Values from experiment

- InN (P63mc, wurtzite, low temperature): band gap (measured) 0.73 eV
- Ga0.49In0.51P: band gap (measured) 1.9 eV
- CdGeP2 (amorphous, vitreous, p-type, thermal gap from 300 to 800 K conductivity, conductivity versus temperature): band gap (measured) 1.1 eV
- AlSb (indirect, 0 K): band gap (measured) 1.6 eV
- S (S8): band gap (measured) 2.6 eV
- DyB66 (thermal gap from intrinsic conductivity, electrical conductivity vs temperature): band gap (measured) 0.72 eV
- GaP (indirect, approximate): band gap (measured) 2.24 eV
- Al2O3 (amorphous): band gap (measured) 6.3 eV
- CdS (direct, bulk value, 298 K): band gap (measured) 2.43 eV
- Te: band gap (measured) 0.33 eV
- HfO2 (amorphous, film, approximate value): band gap (measured) 6.0 eV
- CdS (hexagonal, A valence band): band gap (measured) 2.4 eV
- NiNb2O6 (Pbcn, columbite-type orthorhombic): band gap (measured) 2.2 eV
- MgO (magnesia): band gap (measured) 7.8 eV
- AlSb (indirect, 0 K): band gap (measured) 1.65 eV
- TiO2 (film, polycrystalline, chemical bath deposited, 3.0 M precursors): band gap (measured) 3.26 eV
- GaAs (direct, at zone centre, 0 K): band gap (measured) 1.51 eV
- Fe0.94Mn0.06Si2: band gap (measured) 0.8 eV
- MgDy2S4 (monoclinic): band gap (measured) 2.38 eV
- P (black phosphorus, orthorhombic, direct, bulk): band gap (measured) 0.33 eV
- Na2BaSnS4 (tetragonal): band gap (measured) 3.27 eV
- FeSi2 (β, indirect, optical measurements, 298 K): band gap (measured) 0.79 eV
- GaP (indirect, 300 K): band gap (measured) 2.27 eV
- Al0.3Ga0.7As: band gap (measured) 1.85 eV
- GaP (optical value, 300 K): band gap (measured) 2.2 eV
- PbSe (from conductivity slope or optical absorption edge, not stated which, 298 K): band gap (measured) 0.27 eV
- TiO2 (P42/mnm, rutile, bulk): band gap (measured) 3.0 eV
- KClO4 (approximate value): band gap (measured) 6.0 eV
- Ag2ZnSiS4 (monoclinic, direct): band gap (measured) 3.28 eV
- SiO2 (quartz): band gap (measured) 8.4 eV
- CoAsS (cobaltite, 298 K): band gap (measured) 0.6 eV
- ZnIn2S4: band gap (measured) 2.3 eV